Reported measurements

- K0.5Bi0.5TiO3 (ceramic, perovskite, relaxor, permittivity maximum at 100 kHz, 94% dense): ferroelectric Curie temperature (measured) 374 °C